Measured properties

PbFe0.67W0.33O3 (Pm-3m) by measurement -> unit cell a = 3.981 Å